When H2O (hexagonal ice, 257 K) is measured, the elastic constant C11 is 13.5 GPa.
When Ti0.731Nb0.224Zr0.019Ta0.007O0.019 (Im-3m, β (bcc)) is measured, the elastic constant C11 is 131.8 GPa.
Researchers measured ZnS (cubic) and found that its elastic constant C11 is 98.1 GPa.
When SiO2 (amorphous) is measured, the elastic constant C11 is 78.5 GPa.
When Fe2SiO4 (550 K) is measured, the elastic constant C11 is 257 GPa.
When Sn2P2S6 (298 K) is measured, the elastic constant C11 is 42 GPa.
When CaF2 (295.5 K) is measured, the elastic constant C11 is 164.94 GPa.
When Ni (cubic, 298 K) is measured, the elastic constant C11 is 247 GPa.